formula, source, unit cell
"MnCr2O4 (Fd-3m, spinel)", experimental, a = 8.44 Å
Nd2CoPtO6 (double perovskite), experimental, "a = 5.44 Å, b = 5.7 Å, c = 7.75 Å"
"RbPrS2 (R-3m, α-NaFeO2 type)", experimental, "a = 4.22 Å, c = 22.87 Å"
CdSe (hexagonal), experimental, "a = 4.3 Å, c = 7.01 Å"
Bi2.5Na2.5Nb4O15 (Aurivillius n=4), experimental, "a = 5.51 Å, b = 5.48 Å, c = 40.55 Å"
"Sm4Ga4O12 (Ia-3d, garnet)", experimental, a = 12.46 Å
(NH4)2SO4 (mascagnite), experimental, "a = 7.78 Å, c = 5.99 Å"
"Ca2Al(OH)6Br(H2O)2 (R-3, bromoaluminate AFm)", experimental, "a = 5.76 Å, c = 24.5 Å"
MoC (simple hexagonal), experimental, a = 2.89 Å
"Ca3Li0.50Nb2.0Ga2.5O12 (Ia-3d, garnet, composition is that of the melt)", experimental, a = 12.54 Å
NH4I (cF8), experimental, a = 7.26 Å
"LaAlO3 (pseudocubic perovskite, pseudocubic cell)", experimental, a = 3.79 Å
"(NH4)4Mo8O26(H2O)4 (triclinic, formed by drying the 5-hydrate in air)", experimental, "a = 9.77 Å, b = 9.83 Å, c = 7.85 Å"
"I8Sn24P19.3 (inverse clathrate type I, 298 K)", experimental, a = 10.96 Å
"Ag1.5Pb22As33.5S72 (argentobaumhauerite, monoclinic)", experimental, "a = 44.75 Å, b = 8.48 Å, c = 7.89 Å"
TiN (cubic), experimental, a = 4.2 Å